Q: What unit cell has been measured for UPdIn (P-62m, Fe2P type, along c)?
A: c = 4.096 Å.

Task: give the experimental result for TiAl (P4/mmm, L1_0).
Answer: unit cell a = 3.99 Å, c = 4.07 Å

Q: What unit cell has been measured for NbC (Fm-3m, rock salt)?
A: a = 4.477 Å.

Q: What unit cell has been measured for Mn5Zn21 (D8_1-3)?
A: a = 9.14 Å.

Q: What unit cell has been measured for ZnAs2O4 (leiteite)?
A: a = 4.542 Å, b = 5.022 Å, c = 17.597 Å.

Q: What unit cell has been measured for Al2Se3 (α)?
A: a = 11.68 Å, b = 6.73 Å, c = 7.33 Å.

Task: give the experimental result for Cs2AgGdCl6 (Fm-3m, elpasolite (cubic K2NaAlF6 type)).
Answer: unit cell a = 10.758 Å

Q: What unit cell has been measured for Au0.933In0.067 (powder, quenched solid solution, annealed powder, 293 K)?
A: a = 4.097 Å.

Q: What unit cell has been measured for Co(NH3)3(H2P3O10) (P42/mbc, α,β,γ-tridentate)?
A: a = 12.892 Å, c = 13.519 Å.

Q: What unit cell has been measured for AsS (pararealgar)?
A: a = 9.929 Å, b = 9.691 Å, c = 8.503 Å.

Q: What unit cell has been measured for Pr (Fm-3m, cubic close packed, admixed with hexagonal form, 298 K)?
A: a = 5.161 Å.

Q: What unit cell has been measured for Ca(BH4)2 (I-42d, powder, 495 K)?
A: a = 5.845 Å, c = 13.228 Å.